Values from experiment

Na2AlH3(P2O7)2 (shortest metal-oxygen distance, for Al-O) | measured | bond length 1.855 Å
Sn(H2PO2)2 (shortest of four Sn-X bonds, for Sn-O) | measured | bond length 2.16 Å
SNSb2F11 (P21/c, bridging bonds, for Sb-F) | measured | bond length 2.03 Å
PuCo2 (Fd-3m, Cu2Mg type, for Co-Co) | measured | bond length 2.503 Å
GeSe (Pnma, orthorhombic, for Ge-Se) | measured | bond length 2.54 Å
PtCoO2 (R-3m, delafossite, for Pt-Pt, in the basal plane) | measured | bond length 2.83 Å
KZnBr3(H2O)2 (P212121, β, for Zn-O) | measured | bond length 2.03 Å
ZnO (bulk, single bond along threefold axis, for Zn-O, along c) | measured | bond length 1.992 Å
KCd(NCO)3 (Pnma, terminal N, for Cd-N) | measured | bond length 2.33 Å
FeSO4(H2O)4 (shortest metal-oxygen distance in octahedron, for Fe-O) | measured | bond length 2.099 Å
H2O (ice I, hydrogen-bonded O...O distance, for O-O) | measured | bond length 2.76 Å
Mg2TiO4 (Fd-3m, spinel, for Ti-O) | measured | bond length 2.05 Å
MnSO4 (shortest in octahedron, for Mn-O) | measured | bond length 2.11 Å
WSBr4 (P21/c, for W-S) | measured | bond length 2.08 Å
Li(N2H5)SO4 (for N-N) | measured | bond length 1.4 Å
Nd3Ni13B2 (P6/mmm, hexagonal, for Ni-B) | measured | bond length 2.05 Å
YNi2Ge2 (I4/mmm, CeAl2Ga2 type, for Ge-Ge) | measured | bond length 2.502 Å
Pu (Im-3m, ε, bcc, for Pu-Pu, 763 K) | measured | bond length 3.149 Å
BaNi9P5 (P63/mmc, for Ba-P) | measured | bond length 3.35 Å
TiTe2 (CdX2 type, for Ti-Te) | measured | bond length 2.77 Å
TmOI (P4/nmm, powder, PbFCl type, for Tm-I) | measured | bond length 3.28 Å
AlAs (for Al-As) | measured | bond length 2.43 Å
PbF2 (Pnma, PbCl2 type, mean over 9-coordinate shell, for Pb-F) | measured | bond length 2.65 Å
IrP3 (Im-3, skutterudite, shorter edge of rectangular anion ring, for P-P, 298 K) | measured | bond length 2.23 Å